Experiment gives Pb (film, tunnelling, 1.17 K) an electron–phonon coupling constant of 1.55. Experiments find that Bi2Te2Se ((111) face, surface value, from Debye-Waller temperature dependence) has an electron–phonon coupling constant of 0.14. Experiment gives Cd (hcp) an electron–phonon coupling constant of 0.38. Experiments find that Hg (α, tunnelling) has an electron–phonon coupling constant of 1.6. Experiment gives Mo6Se8 an electron–phonon coupling constant of 1.25. Experiments find that Ir (from Tc and Debye temperature, mu* = 0.13, McMillan) has an electron–phonon coupling constant of 0.34. Experiments find that Ir (Fm-3m, fcc) has an electron–phonon coupling constant of 0.35. Experiment gives Pb0.8Bi0.2 (tunnelling) an electron–phonon coupling constant of 1.88. Experiments find that Zr0.5Nb0.5 (bcc, from Tc and Debye temperature, mu* = 0.13 assumed, McMillan) has an electron–phonon coupling constant of 0.88. Experiment gives W (from Tc and Debye temperature, mu* = 0.13, McMillan) an electron–phonon coupling constant of 0.28. Experiment gives Ir (McMillan) an electron–phonon coupling constant of 0.34. Experiment gives Pb0.45Bi0.55 (amorphous, tunnelling) an electron–phonon coupling constant of 2.59. Experiments find that Mo (from Tc and Debye temperature, mu* = 0.13, McMillan) has an electron–phonon coupling constant of 0.41. Experiments find that Zr0.93Rh0.07 (bcc, from measured Tc with mu* = 0.13, McMillan) has an electron–phonon coupling constant of 0.8.